Measured properties

When TiO2 (in the basal plane, 340 K) is measured, the thermal conductivity is 7.1 W/(m K).

Researchers measured Cu0.787Ni0.213 (composition read as wt%, 293 K) and found that its thermal conductivity is 35 W/(m K).

Researchers measured HfN (Fm-3m, NaCl type) and found that its thermal conductivity is 22 W/(m K).

When Bi2Te3 (bulk reference, approximate value, in the basal plane, 298 K) is measured, the thermal conductivity is 1.7 W/(m K).

Researchers measured MgAl2O4 (Fd-3m, spinel, 80.49 K) and found that its thermal conductivity is 58 W/(m K).

When TaB2 (hexagonal) is measured, the thermal conductivity is 11 W/(m K).

Researchers measured Cu (ETP copper C11000) and found that its thermal conductivity is 391 W/(m K).

Researchers measured MoSi2 (ceramic, dense, fine-grained, typical value, 373 K) and found that its thermal conductivity is 54 W/(m K).

Researchers measured Ti3AlCN (lattice part, total minus Wiedemann-Franz electronic part, 298 K) and found that its thermal conductivity is 36 W/(m K).

Researchers measured Te (hexagonal, along c, 500 K) and found that its thermal conductivity is 2.5 W/(m K).

When LiCaAlF6 (Ce- or Cr-doped laser crystal, along c, 298 K) is measured, the thermal conductivity is 5.1 W/(m K).

When Al2O3 (ceramic, 99.5% purity, 298 K) is measured, the thermal conductivity is 29 W/(m K).

Researchers measured TiB2 (ceramic, hot isostatically pressed) and found that its thermal conductivity is 70 W/(m K).

When S (amorphous, 150 K) is measured, the thermal conductivity is 0.17 W/(m K).

When Si3N4 (ceramic, post-sintered reaction-bonded 1900 °C 2 h, Y2O3 + MgO additives, 298 K) is measured, the thermal conductivity is 81 W/(m K).

Researchers measured TiO2 (ceramic, 1473 K) and found that its thermal conductivity is 3.3 W/(m K).

Researchers measured SiO2 (amorphous, glass, 298 K) and found that its thermal conductivity is 1.4 W/(m K).

When Al2O3 (polycrystal, 1273 K) is measured, the thermal conductivity is 6 W/(m K).

When Ca2.5Bi0.5Co4O9 (polycrystal, 973 K) is measured, the thermal conductivity is 1.4 W/(m K).

Researchers measured BeO (ceramic, density 2.92 g/cm3, 298 K) and found that its thermal conductivity is 250 W/(m K).

Researchers measured ZrH1.85 (298 K) and found that its thermal conductivity is 32 W/(m K).

When BaAl2Si2O8 (celsian, 298 K) is measured, the thermal conductivity is 3.2 W/(m K).

When In (superconducting state, typical, depends on purity, 0.4 K) is measured, the thermal conductivity is 1.2 W/(m K).

Researchers measured Ge (n-type doped, substrate measured beneath Ge:Mn film, 300 K) and found that its thermal conductivity is 61 W/(m K).